Values from experiment

Ba8Si46 (clathrate type I, prepared by high-pressure synthesis) | lab-measured | superconducting temperature 8 K
Ta3Sn (Pm-3n, A-15, approximate composition) | lab-measured | superconducting temperature 8.3 K
Hf10Pt10Re60Ta10W10 (I-43m) | lab-measured | superconducting temperature 4.4 K
La2O2Bi3AgS6 | lab-measured | superconducting temperature 0.5 K
Rh5Ge3 (Ge3Rh5 type, oP16) | lab-measured | superconducting temperature 2.1 K
C (8.4e+21 carriers per cm³, diamond, heavily boron-doped, p-type) | lab-measured | superconducting temperature 11.4 K
ErRh4B4 | lab-measured | superconducting temperature 8.9 K
Nb0.22Ti0.78 (Im-3m, bcc) | lab-measured | superconducting temperature 7.5 K
YBa2Cu2.75Ni0.25O7 (ceramic, slightly oxygen deficient) | lab-measured | superconducting temperature 63.9 K
YBa2Cu3O7 (film, 123, zero resistance, CVD at 900 C on SrTiO3, vapour Ba/Y 1.43, Cu/Y 1.60) | lab-measured | superconducting temperature 88 K
TlBa2Ca2Cu3O9 (tetragonal) | lab-measured | superconducting temperature 116 K
Nd1.85Ce0.15CuO4 (optimised Ce and O content, slightly oxygen-deficient) | lab-measured | superconducting temperature 24 K
Sn (film, highest value, enhanced by optimised thin-film deposition) | lab-measured | superconducting temperature 6 K
Ti0.6906Nb0.3094 (Im-3m, bcc, transition midpoint; beta-annealed and quenched) | lab-measured | superconducting temperature 8.5 K
C4KHg (stage 1 graphite intercalation compound) | lab-measured | superconducting temperature 1.53 K
YBa2Cu3O6.94 (ceramic, orthorhombic, onset) | lab-measured | superconducting temperature 93 K
MgB2 (film, 20 nm thick film) | lab-measured | superconducting temperature 39 K
V3Ge (Pm-3n, film, A15, composition approximate) | lab-measured | superconducting temperature 11 K
Ho1.2Mo6S8 (R-3, Chevrel phase) | lab-measured | superconducting temperature 2.2 K
Nb3Al (Pm-3n, A15) | lab-measured | superconducting temperature 17.9 K
In (film, quench-condensed at 6 K, lattice-disordered) | lab-measured | superconducting temperature 4.2 K
Hg0.8Tl0.2Ba2Ca4Cu5O12 (ceramic, Hg-1245, onset, as-synthesized) | lab-measured | superconducting temperature 110 K
Ta0.25Nb0.25Hf0.167Zr0.167Ti0.167 (Im-3m, bcc) | lab-measured | superconducting temperature 6.5 K
Be (film, γ, quench-condensed from vapour, amorphous or microcrystalline) | lab-measured | superconducting temperature 9.5 K